By experiment, one obtains for Mg (293 K) a resistivity of 4.4 μΩ cm.
By experiment, one obtains for W (2273 K) a resistivity of 65 μΩ cm.
Measurements on WSi2 (film, co-sputtered, annealed at ≤1000 C) yield a resistivity of 70 μΩ cm.
By experiment, one obtains for Pd (polycrystal, 298 K) a resistivity of 10.73 μΩ cm.
Measurements on Ta (1000 K) yield a resistivity of 44 μΩ cm.
Measurements on Gd (200 K) yield a resistivity of 95 μΩ cm.
Measurements on Cu (given as conductivity, 293 K) yield a resistivity of 1.67 μΩ cm.
Measurements on Al0.996Si0.004 (polycrystal, solid solution, solution treated at 500 C and water quenched, 293 K) yield a resistivity of 2.81 μΩ cm.
By experiment, one obtains for Au (Fm-3m, fcc, 273 K) a resistivity of 2.19 μΩ cm.
Measurements on Cu0.284Ni0.716 (polycrystal, 350 K) yield a resistivity of 44.51 μΩ cm.
By experiment, one obtains for Ag0.597Pd0.403 (60 wt% Ag, 300 K) a resistivity of 21.2 μΩ cm.
Measurements on Pd (Fm-3m, fcc, ideal resistivity, impurity part subtracted, 273.15 K) yield a resistivity of 9.77 μΩ cm.
By experiment, one obtains for Tl (hexagonal, along c, 298 K) a resistivity of 17.9 μΩ cm.
Measurements on Ti45Nb40Si12B3 (amorphous) yield a resistivity of 170 μΩ cm.
By experiment, one obtains for Cu0.796Pd0.204 (polycrystal, 273 K) a resistivity of 16.87 μΩ cm.
By experiment, one obtains for Ni0.702Fe0.198Rh0.1 (Fm-3m, polycrystal, fcc) a resistivity of 59.8 μΩ cm.
By experiment, one obtains for NiSi2 (Fm-3m, approximate) a resistivity of 35 μΩ cm.
Measurements on Mg (hcp) yield a resistivity of 4.2 μΩ cm.
By experiment, one obtains for Ti (bulk) a resistivity of 42 μΩ cm.
Measurements on Au (ideally pure, 200 K) yield a resistivity of 1.44 μΩ cm.
By experiment, one obtains for SrIrO3 (ceramic, sintered, 300 K) a resistivity of 4000 μΩ cm.
Measurements on Gd (298 K) yield a resistivity of 130 μΩ cm.
Measurements on Ni0.790Fe0.187Mo0.023 (nominal composition) yield a resistivity of 55 μΩ cm.
By experiment, one obtains for Na (ideal, residual resistivity subtracted, 295 K) a resistivity of 4.75 μΩ cm.